Laboratory data

BaFe12O19 (P63/mmc, magnetoplumbite type, measured saturation magnetisation stated to equal this value, 0 K) | measured | saturation moment per atom 0.62 μB
ZrZn2 (Fd-3m, C15 cubic Laves) | measured | saturation moment per atom 0.057 μB
MnFe2O4 (Fd-3m, spinel) | measured | saturation moment per atom 0.71 μB
BaFe12O19 (P63/mmc, magnetoplumbite, low temperature) | measured | saturation moment per atom 0.62 μB
BaZn2Fe16O27 (W-type hexagonal ferrite, 0 K) | measured | saturation moment per atom 0.76 μB
Ni (0 K) | measured | saturation moment per atom 0.62 μB
Ni0.70Ti0.08Fe2.22O4 (Fd-3m, spinel, 10 K) | measured | saturation moment per atom 0.32 μB
Ho (below 20 K, field above 5 kOe along easy axis, along [10-10]) | measured | saturation moment per atom 10 μB
Y(Co0.81Al0.19)2 | measured | saturation moment per atom 0.022 μB
EuRh3B2 (ground state) | measured | saturation moment per atom 0.093 μB
Ce2Fe23B3 (I-43d, at 5 T, 1.5 K) | measured | saturation moment per atom 1.8 μB
Fe (crystalline) | measured | saturation moment per atom 2.2 μB
MnCr1.8V0.2S4 (Fd-3m, spinel, 4.2 K) | measured | saturation moment per atom 0.086 μB
PuAs (Fm-3m) | measured | saturation moment per atom 0.17 μB
Co2FeSi (at 4.2 or 5 K) | measured | saturation moment per atom 1.5 μB
Co | measured | saturation moment per atom 1.7 μB